CoFe2O4 (film, spinel, 180 nm continuous film, along c, 300 K) was studied experimentally, and its saturation moment per atom equals 0.267 μB. As measured, Pr0.6Dy0.4Al2 (4.2 K) is found to have a saturation moment per atom of 0.73 μB. As measured, Zn0.9Mn0.1O (film, PLD film on r-sapphire) is found to have a saturation moment per atom of 0.00375 μB. Sm2Co7B3 was studied experimentally, and its saturation moment per atom equals 0.293 μB. As measured, ErAl1.84Ni0.16 is found to have a saturation moment per atom of 2.72 μB. As measured, CeRh3B2 (approximate value) is found to have a saturation moment per atom of 0.0633 μB. As measured, Gd1.14Fe4B4 (spontaneous magnetization, 4.2 K) is found to have a saturation moment per atom of 0.88 μB. As measured, Fe3O4 (Fd-3m, spinel, approximate, from saturation magnetization) is found to have a saturation moment per atom of 0.57 μB.